[experimental] SiO2 (quartz, 293 K): elastic constant C33 = 105 GPa
[experimental] Co (P63/mmc, hcp, 73 K): elastic constant C33 = 358 GPa
[experimental] (NH4)2BeF4 (290 K): elastic constant C33 = 32 GPa
[experimental] Bi (301 K): elastic constant C33 = 38 GPa
[experimental] LiNbO3 (R3c): elastic constant C33 = 245 GPa
[experimental] Fe2SiO4 (fayalite (olivine), 298 K): elastic constant C33 = 232 GPa
[experimental] NaMgF3 (orthorhombic perovskite, 298 K): elastic constant C33 = 142 GPa
[experimental] KH2AsO4 (tetragonal, 293 K): elastic constant C33 = 48 GPa
[experimental] SiO2 (α-quartz): elastic constant C33 = 100 GPa
[experimental] Mg: elastic constant C33 = 62 GPa
[experimental] KB5O8(H2O)4 (293 K): elastic constant C33 = 26 GPa
[experimental] BaMgF4: elastic constant C33 = 130 GPa
[experimental] TiO2 (P42/mnm, rutile, 373 K): elastic constant C33 = 477 GPa
[experimental] Ga (orthorhombic): elastic constant C33 = 135 GPa
[experimental] Ho (P63/mmc, hcp, 300 K): elastic constant C33 = 81 GPa
[experimental] Fe2SiO4 (400 K): elastic constant C33 = 235 GPa